By experiment, one obtains for Li0.6Mn0.1Ti0.1Fe2.2O4 (ceramic, spinel) a Curie temperature of 575 °C.
Measurements on BaFe11.2Co0.4Zr0.4O19 (powder, M-type hexaferrite, treated at 1070 C) yield a Curie temperature of 347 °C.
By experiment, one obtains for Mg1.04Fe1.94V0.02O4 (Fd-3m, ceramic, spinel, slowly cooled at 10 C/h) a Curie temperature of 318 °C.
Measurements on CuFe2O4 (spinel, quenched) yield a Curie temperature of 455 °C.